Q: What heat capacity has been measured for Mo (273 K)?
A: 23 J/(mol K).

Task: give the experimental result for TaC0.81 (Fm-3m, B1, disordered carbon vacancies, 300 K).
Answer: heat capacity 34 J/(mol K)

Task: give the experimental result for AgCl (rocksalt).
Answer: heat capacity 51 J/(mol K)

Task: give the experimental result for SbOCl (P21/c, 298 K).
Answer: heat capacity 74 J/(mol K)

Task: give the experimental result for LiIO3 (hexagonal).
Answer: heat capacity 106 J/(mol K)

Task: give the experimental result for PbSe (298.15 K).
Answer: heat capacity 51 J/(mol K)

Q: What heat capacity has been measured for CaUO4 (298.15 K)?
A: 124 J/(mol K).

Q: What heat capacity has been measured for MgBr2 (298 K)?
A: 73 J/(mol K).

Q: What heat capacity has been measured for Ta (bcc, 298 K)?
A: 25 J/(mol K).

Q: What heat capacity has been measured for Ag6.5Sb6.5Ge37Te50 (R3m, rhombohedral, 300 K)?
A: 2750 J/(mol K).

Task: give the experimental result for U3O7 (α, sample contained UO2 impurity, 298.15 K).
Answer: heat capacity 214 J/(mol K)

Q: What heat capacity has been measured for TlCl (Pm-3m)?
A: 53 J/(mol K).

Task: give the experimental result for As (gray, 298 K).
Answer: heat capacity 25 J/(mol K)

Task: give the experimental result for BeAl2O4 (Pnma, chrysoberyl, Cr-doped (alexandrite)).
Answer: heat capacity 104 J/(mol K)

Q: What heat capacity has been measured for KBr (298 K)?
A: 54 J/(mol K).

Q: What heat capacity has been measured for PbCl2 (298 K)?
A: 73 J/(mol K).

Task: give the experimental result for W (nominal value for 0-1000 C).
Answer: heat capacity 24 J/(mol K)

Task: give the experimental result for TiS2 (A (low-temperature solid), 298 K).
Answer: heat capacity 68 J/(mol K)

Task: give the experimental result for C (diamond).
Answer: heat capacity 6.2 J/(mol K)

Task: give the experimental result for Au.
Answer: heat capacity 27 J/(mol K)

Q: What heat capacity has been measured for UAsSe (298.15 K)?
A: 84 J/(mol K).

Task: give the experimental result for Sb2O4 (298.15 K).
Answer: heat capacity 115 J/(mol K)

Task: give the experimental result for MgSiO3 (Pbca, enstatite, 298 K).
Answer: heat capacity 82 J/(mol K)

Task: give the experimental result for Al (298 K).
Answer: heat capacity 24 J/(mol K)